formula, source, unit cell
"LiMgN (Fm-3m, antifluorite, disordered Li/Mg)", lab-measured, a = 4.97 Å
"VSe2 (P-3m1, CdI2 type (C6))", lab-measured, "a = 3.36 Å, c = 6.13 Å"
"CdCl2 (pure bulk compound, hexagonal cell)", lab-measured, a = 3.85 Å
Nd2Te5 (Nd2Te5 type), lab-measured, c = 4.41 Å
"Fe (Im-3m, bcc, average of several determinations, 293 K)", lab-measured, a = 2.87 Å
"NiTe (P63/mmc, powder, NiAs type)", lab-measured, a = 3.98 Å
"Sc2O3 (Ia-3, D5_3 (bixbyite type))", lab-measured, a = 9.81 Å
K5In3F14 (tetragonal), lab-measured, "a = 7.93 Å, c = 11.88 Å"
"MoSi2 (I4/mmm, MoSi2 type)", lab-measured, "a = 3.2 Å, c = 7.89 Å"
"Ca5(PO4)3OH (powder, hydroxyapatite, autoclaved, then ignited at 900 C)", lab-measured, "a = 9.42 Å, c = 6.88 Å"
"FeAl (Im-3m, powder, A2, mechanically alloyed, disordered)", lab-measured, a = 2.91 Å
"Sr(Ga0.5Os0.5)O3 (Fm-3m, (NH4)3FeF6 type)", lab-measured, a = 7.82 Å
Ti3CuN (tetragonal), lab-measured, "a = 11.2 Å, c = 3.02 Å"
CsClO4 (H0_2), lab-measured, "a = 9.85 Å, b = 6.03 Å, c = 7.81 Å"
Sb2Te (P-3m1), lab-measured, "a = 4.25 Å, c = 17.58 Å"
NpSb2 (LaSb2 type), lab-measured, "a = 6.17 Å, b = 6.04 Å, c = 17.5 Å"